Measured properties

formula & method & solid solubility [per cm³] \\
\hline
GaAs (maximum at 1000 C over Ga-As-Zn liquidus compositions, for Zn, 1273 K) & experiment & 6e+20 \\
Si (for B, 1173 K) & experiment & 6e+19 \\
SiC (P63mc, 6H, at above 2500 C, for In) & experiment & 9.5e+16 \\
Si (for Al, 1373 to 1423 K) & experiment & 2e+19 \\
InAs (for Se, 1173 K) & experiment & 4.7e+20 \\
Si (temperature not stated; practical doping limit lower, for B) & experiment & 6e+20 \\
Si (old ASTM calibration, for O, 1373 K) & experiment & 5.2e+17 \\
CdTe (n-type, retrograde solubility, for Fe, 1253 K) & experiment & 2e+19 \\
SiC (for B) & experiment & 2e+19 \\
Si (maximum equilibrium (retrograde) solubility, for P) & experiment & 1.3e+21 \\
Si (maximum, for As, 1423 K) & experiment & 1.8e+21 \\
SiC (solubility limit, for Cr) & experiment & 3e+17 \\
Si (some tabulated values extrapolated from lower temperatures, for S, 1473 K) & experiment & 2e+16 \\
GeTe (low-temperature modification, approximate value, for Cu, 473 K) & experiment & 5.6e+20 \\
Ge (maximum, for Ni, 1163 K) & experiment & 8e+15 \\
SiC (P63mc, 6H, at above 2500 C, for Ge) & experiment & 3e+20 \\
InP (for Fe, 1088 K) & experiment & 4e+17 \\
Si (maximum, for Sb) & experiment & 7e+19 \\
SiC (maximum, isolated substitutional V, vapor-grown boule, for V) & experiment & 3e+17 \\
Ge (maximum, for Ga, 923 K) & experiment & 5e+20 \\
Si (intrinsic at diffusion temperature, for Fe, 1223 K) & experiment & 1.4e+14 \\
Ge (near the melting point, atomic hydrogen, for H) & experiment & 4e+14 \\
Ge (maximum, approximate, for Cu) & experiment & 3e+16 \\
Si (at the melting point of Si, for O) & experiment & 3.1e+18 \\
SiO2 (amorphous, film, equilibrium with oxidising gas, for O2, 1373 K) & experiment & 5e+16 \\
GaAs (approximate, for Cr, 1373 K) & experiment & 5e+16 \\
Si (maximum, at 1200 C, for Ga, 1473 K) & experiment & 4e+19 \\
Ge (maximum, for Al) & experiment & 4e+20 \\
Si (maximum, for Au) & experiment & 1.2e+17 \\
Si (approximate, Czochralski wafer, no internal gettering, for Fe, 1023 K) & experiment & 5e+11 \\
Si (for Al, 1573 K) & experiment & 1e+19 \\
Si (for Au, 1373 K) & experiment & 4e+16 \\